Measured properties

Q: What refractive index has been measured for LiTaO3 (at 4000 nm, in the basal plane)?
A: 2.

Task: give the experimental result for CdS (at 600 nm, uniaxial crystal, in the basal plane).
Answer: refractive index 2.5

Q: What refractive index has been measured for Cu (at 589.3 nm)?
A: 0.62.

Task: give the experimental result for Sb2O3 (powder, mean index of pigment).
Answer: refractive index 2.1

Task: give the experimental result for CaCO3 (at 589 nm, aragonite, least principal value).
Answer: refractive index 1.5

Q: What refractive index has been measured for Sb2O4 (Pna21, at 589 nm, least principal value)?
A: 1.8.

Task: give the experimental result for SrSe (at 589 nm, cubic).
Answer: refractive index 2.2

Task: give the experimental result for Al3(OH)3(PO4)2(H2O)5 (at 589 nm, wavellite, least principal value).
Answer: refractive index 1.5

Q: What refractive index has been measured for HIO3 (α)?
A: 1.9.

Q: What refractive index has been measured for Na2MgAlF7 (at 589 nm, weberite, greatest principal value)?
A: 1.4.

Task: give the experimental result for NaBr (at 589 nm, 298 K).
Answer: refractive index 1.6

Q: What refractive index has been measured for MgO (at 589 nm, isotropic)?
A: 1.7.

Q: What refractive index has been measured for KMg3AlSi3O10(OH)2 (at 589 nm, phlogopite, greatest principal value)?
A: 1.6.

Q: What refractive index has been measured for NaI (at 415 nm, Tl-doped)?
A: 1.9.

Q: What refractive index has been measured for NiSO4(H2O)6 (at 486 nm, retgersite (tetragonal, α), in the basal plane)?
A: 1.5.

Q: What refractive index has been measured for KFeSi3O8 (at 589 nm, iron-sanidine, middle principal value)?
A: 1.6.

Task: give the experimental result for K2Zn(SO4)2(H2O)6 (at 431 nm, greatest principal value).
Answer: refractive index 1.5

Q: What refractive index has been measured for Al2O3 (corundum)?
A: 1.8.

Q: What refractive index has been measured for NaCl (approximate, over visible range)?
A: 1.5.

Q: What refractive index has been measured for Ca2B6O11(H2O)7 (P-1, at 589 nm, meyerhofferite, middle principal value)?
A: 1.5.

Task: give the experimental result for BaCdBr4(H2O)4 (triclinic, yellow light, middle principal value).
Answer: refractive index 1.7

Q: What refractive index has been measured for CaSiO3 (at 589 nm, wollastonite, anisotropic crystal)?
A: 1.6.

Q: What refractive index has been measured for Al2SiO5 (andalusite, single value for birefringent gem)?
A: 1.6.

Q: What refractive index has been measured for TlCr(SO4)2(H2O)12 (at 589 nm, 298 K)?
A: 1.5.